Measured properties

[measured] Ga0.27In0.73P0.40As0.60 (F-43m, at 1550 nm, zincblende): refractive index = 3.4